compound, source, Young's modulus [GPa]
"Pt0.73Ni0.27 (10 wt% Ni, in tension)", measured, 170
"Ta (film, thin-film value used as simulation input)", measured, 185.7
"La (polycrystal, as-cast ingot with voids and Si impurity, 298 K)", measured, 39
"AlN (ceramic, hot pressed)", measured, 318
Te, measured, 42.66
Ir (bulk value), measured, 524
"Fe (polycrystal, cold-rolled textured sheet, in sheet plane, along 90 deg to rolling direction)", measured, 270
"Al2O3 (ceramic, indicative value)", measured, 380
Be (fibre), measured, 245
"Ni (Fm-3m, fcc, 298 K)", measured, 224
"Si ((111) face, face is wafer orientation)", measured, 187
"LaB6 (Pm-3m, CaB6 type)", measured, 478
Ti (1273 K), measured, 39.23
Ta (543.7 K), measured, 163.01
SiC (platelets), measured, 470
"Cu (polycrystal, 99.997% Cu, cold-drawn rod)", measured, 127.7
Al (298 K), measured, 67
TiB2, measured, 531
TiN (ceramic), measured, 390
AgCl (face centered cubic), measured, 19.98
"Pb (Fm-3m, polycrystal, fcc, random crystal orientations)", measured, 14
W2C (278 K), measured, 414
Dy (293 K), measured, 63
"Si3N4 (ceramic, α)", measured, 310